compound & method & bond length [Å] \\
\hline
LiFeSnO4 (P63mc, low-temperature hexagonal form, mean of six nearly equal distances, for Sn-O) & experiment & 2.03 \\
LuN (Fm-3m, rocksalt, for Lu-N) & experiment & 2.3825 \\
Sb3O6(OH) (cubic, Sb(III)-O(H) distance, for Sb-O) & experiment & 2.23 \\
MgSO4(H2O)4 (water H2O(1), first H, for O-H) & experiment & 0.969 \\
Sr2PdO3 (Immm, powder, orthorhombic, distorted K2NiF4 type, shorter of two Pd-O distances, for Pd-O) & experiment & 1.985 \\
KIr(NO)Cl5(H2O) (Cl trans to NO, for Ir-Cl) & experiment & 2.286 \\
Cl2 (Cmce, orthorhombic, intramolecular distance in the crystal, for Cl-Cl) & experiment & 1.98 \\
MnZnSb (P4/nmm, ZrSiSe type, refined occupancies Mn 0.889, Zn 0.942, for Mn-Sb) & experiment & 2.74 \\
FeAsS (arsenopyrite, for As-S) & experiment & 2.346 \\
Po (cubic, for Po-Po, 298 K) & experiment & 3.366 \\
RuP2 (loellingite, for P-P, 298 K) & experiment & 2.234 \\
Cd (P63/mmc, hcp, for Cd-Cd, 298 K) & experiment & 2.979 \\